Experimental results

According to lab measurements, Ba0.25Sr0.75Nb2O6 (in the basal plane) has a refractive index of 2.3.